Experimental results

- Si (donor, emission activation energy, temperature-independent prefactor, field 1e4 V/cm, for Co): defect level above the valence band (lab-measured) 0.38 eV
- GaAs (acceptor, As site, for Si): defect level above the valence band (lab-measured) 0.035 eV
- Si (acceptor (-/0), interstitial, for Ti): defect level above the valence band (lab-measured) 1.1 eV
- Si (acceptor, defect configuration uncertain, for Cu): defect level above the valence band (lab-measured) 0.35 eV
- Si (donor, substitutional, activation energy, for Mn): defect level above the valence band (lab-measured) 0.34 eV
- Si (donor level, for Sn-vacancy pair): defect level above the valence band (lab-measured) 0.066 eV
- ZnSe (acceptor, on Se site, for As): defect level above the valence band (lab-measured) 0.7 eV
- Si (acceptor, substitutional, for Al): defect level above the valence band (lab-measured) 0.068 eV
- Si (V is vanadium, for ZnV pair): defect level above the valence band (lab-measured) 0.29 eV
- Ge (acceptor, lowest level, singly negative when occupied, for Au): defect level above the valence band (lab-measured) 0.15 eV
- GaAs (acceptor, 0/- transition, Ga site, for Mn): defect level above the valence band (lab-measured) 0.11 eV
- Ge (acceptor, VO -/0, for vacancy-oxygen (VO, A-centre)): defect level above the valence band (lab-measured) 0.27 eV